Laboratory data

- Ni0.478Fe0.522 (polycrystal, solid solution, composition converted from nominal wt%, annealed in H2 at 1140 C): density (measured) 8.25 g/cm³
- NiAs2 (rammelsbergite, specific gravity of mineral): density (measured) 6.97 g/cm³
- V2N (hexagonal, theoretical (X-ray) density): density (measured) 5.99 g/cm³
- Cu3VS4 (sulvanite, specific gravity): density (measured) 4 g/cm³